Reported measurements

formula	melting point (lab-measured) [°C]
Rh (Fm-3m, cubic close packed)	1960